K4Ce2Ta10O30
Band gap: 2.3 eV

Ba5Ta4O15
Band gap: 3.9 eV